Laboratory data

compound	diffusion prefactor D0 (measured) [cm²/s]
Ag (for Ru, 1066 to 1219 K)	180
Fe (Im-3m, polycrystal, α, paramagnetic, for P, 1078 to 1153 K)	287